Values from experiment

Gd0.8Tb0.2 | experimental | Curie temperature 282 K
Ba2Cu2Fe28O46 (X-type hexaferrite) | experimental | Curie temperature 767 K
La0.47Gd0.2Sr0.33MnO3 | experimental | Curie temperature 289 K
Tb (ferromagnetic to helical transition) | experimental | Curie temperature 221 K
Fe3Al (Fm-3m, D0_3) | experimental | Curie temperature 713 K
Eu1.003O (Eu-rich, metal-insulator type, approximate composition, second sample) | experimental | Curie temperature 70.6 K
Sn0.95Co0.05O2 (dilute magnetic doping) | experimental | Curie temperature 650 K
EuFe2P2 | experimental | Curie temperature 27.5 K
La0.7Ca0.3Mn0.95Co0.05O3 | experimental | Curie temperature 215 K
Fe3GeTe2 (bulk) | experimental | Curie temperature 207 K
Ho3Fe5O12 (Ia-3d, garnet) | experimental | Curie temperature 560 K
Gd (P63/mmc, hcp) | experimental | Curie temperature 294 K